Laboratory data

formula & method & bond length [Å] \\
\hline
ThO2 (Fm-3m, fluorite type, for Th-O) & experiment & 2.42 \\
CsNb6Cl12O2 (mean within Nb6 cluster, for Nb-Nb) & experiment & 2.932 \\
Sm2O3 (for Sm-O) & experiment & 2.35 \\
Sc (P63/mmc, hcp, for Sc-Sc, 298 K) & experiment & 3.256 \\
UAl2Cu (I4/mmm, TiAl3 type, for U-Al) & experiment & 2.913 \\
BaTi0.92Ce0.08O3 (for Ba-O) & experiment & 2.858 \\
PbTeO3 (P41, tetragonal, shortest, for Pb-O) & experiment & 2.27 \\
NiSe (P63/mmc, NiAs type, for Ni-Ni) & experiment & 2.66 \\